Experimental results

Q: What quadrupole splitting has been measured for TiTe3O8 (for Te, 80 K)?
A: 6.95 mm/s.

Task: give the experimental result for KAuBr4 (for Au, 4.2 K).
Answer: quadrupole splitting 1.13 mm/s

Task: give the experimental result for K3NpO2F5 (for Np, 4.2 K).
Answer: quadrupole splitting 5 mm/s

Q: What quadrupole splitting has been measured for (Ca0.98Na0.03)(Mg0.68Al0.16Fe0.10Ti0.04)(Si1.77Al0.23)O6 (C2/c, powder, diopside, Fe3+, average of distribution, for Fe, 225 K)?
A: 0.96 mm/s.